Lu2O3 (O 1s, average of database entries, for O) | experimental | core-level binding energy 530.3 eV
Ni (film, Ni 2p, metal component of electroplated coating, for Ni) | experimental | core-level binding energy 852.7 eV
CuO (powder, O 1s, for O, 300 K) | experimental | core-level binding energy 529.7 eV
In (4d, unsplit, for In) | experimental | core-level binding energy 16 eV
PdCl2 (3d5/2, for Pd) | experimental | core-level binding energy 338 eV
Bi2O3 (O 1s, average of database entries, for O) | experimental | core-level binding energy 530 eV
SiO2 (amorphous, film, 2p, main component of aged silica surface, for Si) | experimental | core-level binding energy 103.9 eV
P (powder, red, 2p, P0 component, for P) | experimental | core-level binding energy 129.8 eV
Ba0.9La0.1Mn0.7Cu0.3O3 (Cu 2p3/2, deconvoluted Cu(II) strong-interaction component, nominal composition, for Cu) | experimental | core-level binding energy 933.2 eV
Cu0.9Pd0.1 (3p1/2, for Pd) | experimental | core-level binding energy 559.7 eV
Tc (3d5/2, for Tc) | experimental | core-level binding energy 253 eV
SiO2 (2p1/2, for Si) | experimental | core-level binding energy 104 eV
V2O5 (powder, orthorhombic, 2p1/2, C 1s reference at 284.5 eV, annealed at 350 C, for V) | experimental | core-level binding energy 525 eV
Nd (4s, multiplet split, for Nd) | experimental | core-level binding energy 319.2 eV
C3N4 (powder, graphitic, N 1s, C-N-C (sp2) nitrogen, for N) | experimental | core-level binding energy 398.7 eV
Ca12Al14O33 (amorphous, 2s, C12A7 glass, for Al) | experimental | core-level binding energy 118.8 eV